Measured properties

- UAs2 (P4/nmm, Cu2Sb type, susceptibility maximum): Néel temperature (experimental) 283 K
- Nd0.4Y0.6MnO3 (polycrystal): Néel temperature (experimental) 49 K